According to lab measurements, PbZr0.57Ti0.43O3 (ceramic, sintered in oxygen, poled at 4 MV/m) has a piezoelectric coefficient d33 of 125 pC/N. According to lab measurements, PbZr0.53Ti0.47O3 (ceramic, approximate, near morphotropic phase boundary) has a piezoelectric coefficient d33 of 350 pC/N. According to lab measurements, PbZn0.3067Nb0.6133Ti0.08O3 (effective coefficient for the cut, along [111]) has a piezoelectric coefficient d33 of 82 pC/N. In the laboratory, K0.495Na0.48Ca0.01Bi0.015Nb0.9264Sb0.0336Zr0.01Hf0.03O3 (ceramic, randomly oriented grains) shows a piezoelectric coefficient d33 of 300 pC/N.